compound & method & formation enthalpy [kcal/mol] \\
\hline
AlH3 (298 K) & experiment & -2.73 \\
WC (298 K) & experiment & -8.9 \\
K2SO3 & experiment & -273.2 \\
BaPtCl6(H2O)6 (298 K) & experiment & -707.2 \\
KClO4 & experiment & -99.24 \\
NbO2 (298 K) & experiment & -193 \\
Er(BrO3)3(H2O)9 & experiment & -856.8 \\
ThS1.03 (298 K) & experiment & -94.54 \\